Experimental results

Experiment gives BaSO4 (Pnma, barite) a melting point of 1580 °C.
Experiments find that Zr4Si (P63/mmc, D0_19) has a melting point of 1630 °C.
Experiments find that Li2MnSnSe4 (orthorhombic, congruent, approximate) has a melting point of 673 °C.
Experiment gives LiAlCl4 a melting point of 143.5 °C.
Experiment gives Hf (IPTS-68) a melting point of 2222 °C.
Experiments find that TiO2 has a melting point of 1860 °C.
Experiment gives B12As2 (rhombohedral) a melting point of 2027 °C.
Experiment gives GeO2 (quartz type) a melting point of 1116 °C.
Experiment gives TiN (δ) a melting point of 2930 °C.
Experiment gives KBO2 (R-3c) a melting point of 947 °C.
Experiments find that Sn (white) has a melting point of 232.7 °C.
Experiment gives P (α-white) a melting point of 44.1 °C.
Experiments find that KI (Fm-3m, NaCl type) has a melting point of 693 °C.
Experiment gives Mo5Ge3 (incongruent) a melting point of 1730 °C.
Experiment gives Co5Be21 a melting point of 1270 °C.
Experiments find that Sr3(PO4)2 has a melting point of 1767 °C.